Laboratory data

Task: give the experimental result for NaCa2Al5Si13O36(H2O)14 (at 589 nm, stilbite, anisotropic crystal).
Answer: refractive index 1.5

Task: give the experimental result for SiO (amorphous, film, at 619.9 nm).
Answer: refractive index 1.969

Q: What refractive index has been measured for PbAs2O6 (average index)?
A: 2.2.

Task: give the experimental result for Na2Ti2Si2O9 (at 589 nm, lorenzenite, least principal value).
Answer: refractive index 1.91